Reported measurements

Q: What unit cell has been measured for PuFe2 (Fd-3m, Cu2Mg type, Pu-rich)?
A: a = 7.18 Å.

Q: What unit cell has been measured for Hg0.8Mo0.2Sr2CuO4 (powder, 1201)?
A: a = 3.797 Å, c = 8.818 Å.

Q: What unit cell has been measured for S6N4(S2O2F)2?
A: a = 12.108 Å, b = 10.35 Å, c = 12.045 Å.

Task: give the experimental result for Nb3Si (Pm-3n, film, A15, chemical vapor deposited, up to 22.5 at.% Si).
Answer: unit cell a = 5.16 Å

Q: What unit cell has been measured for Tm2Co7B3 (P6/mmm, 298 K)?
A: a = 4.996 Å.

Task: give the experimental result for K2GeTe4 (monoclinic).
Answer: unit cell a = 12.703 Å, b = 8.68 Å, c = 9.829 Å

Q: What unit cell has been measured for Mo5TeO16 (monoclinic)?
A: a = 10.038 Å, b = 14.431 Å, c = 8.162 Å.

Q: What unit cell has been measured for NiSb2 (marcasite, 298 K)?
A: b = 6.318 Å.